GaAs (deep donor, stable configuration, for EL2 (As antisite-related defect)) by measurement -> defect level below the conduction band 0.75 eV
Si (irradiated, oxygen-containing crystal, for vacancy-oxygen pair) by measurement -> defect level below the conduction band 0.17 eV
Si (acceptor (-/0), off-centre substitutional site, for O) by measurement -> defect level below the conduction band 0.16 eV
RbBr (donor, thermal dissociation energy W from exp(-W/2kT), additively coloured crystal, for F centre) by measurement -> defect level below the conduction band 1.4 eV
KBr (thermal ionization energy of F' centre, from thermal lifetime, for F' centre (anion vacancy with two electrons)) by measurement -> defect level below the conduction band 0.35 eV
C (Fd-3m, diamond, donor, approximate, for P) by measurement -> defect level below the conduction band 0.59 eV
Si (second acceptor level, for vacancy) by measurement -> defect level below the conduction band 0.11 eV
Ga0.51In0.49P (film, deep donor, electron trap, thermal activation energy, for P vacancy, 220 to 350 K) by measurement -> defect level below the conduction band 0.28 eV
SiC (4H, cubic site, n-type 20 um epilayer, for Ti) by measurement -> defect level below the conduction band 0.17 eV
Si (metastable below 250 K, 2nd Td site configuration, for Fe-B pair) by measurement -> defect level below the conduction band 0.43 eV
Si (for Rh) by measurement -> defect level below the conduction band 0.591 eV
SiC (P63mc, 4H, donor, hexagonal site, approximate, P-implanted epilayer, for P) by measurement -> defect level below the conduction band 0.053 eV